Experimental results

| composition | breakdown field [MV/cm], experimental |
|---|---|
| SiO2 (amorphous, film, thermally grown, approximate) | 12 |
| BeO (ceramic) | 0.12 |
| SiO2 (amorphous, film, dielectric breakdown, approximate) | 5 |
| Si3N4 (amorphous, film, deposited at 380 C, contains hydrogen (Si-H 12-16%, N-H 2-7%)) | 4 |